Values from experiment

KFe3(OH)6(SO4)2 (jarosite) by measurement -> magnetic order antiferromagnetic